Experimental results

compound & method & Young's modulus [GPa] \\
\hline
Al (along [111]) & experiment & 75.46 \\
Cu (polycrystal, 99.95% pure, annealed, 298 K) & experiment & 110 \\
Gd (polycrystal, 300 K) & experiment & 58.7 \\
((Fe0.8Co0.2)0.75B0.2Si0.05)96Nb4 (amorphous) & experiment & 205 \\
HfC (polycrystal, C/Hf 0.967, adjusted to zero porosity, 298 K) & experiment & 462 \\
Fe3Al2(SiO4)3 (almandine) & experiment & 241.8 \\
Ho (293 K) & experiment & 67.1 \\
TiB2 (ceramic) & experiment & 565 \\
Al2O3 (ceramic, KER 710 technical ceramic, density 3.8 g/cm3) & experiment & 300 \\
La0.85Ca0.15CrO3 (ceramic) & experiment & 150 \\
TiO2 (polycrystal, tetragonal, polycrystal average from single-crystal data, 293 K) & experiment & 287 \\
ZnSnAs2 & experiment & 97.7 \\
BN (along c, 296 K) & experiment & 33.9 \\
Ti (298 K) & experiment & 114.2 \\
SiC (F-43m, 3C, along [011]) & experiment & 463 \\
Na (Im-3m, bcc, 298 K) & experiment & 6.8 \\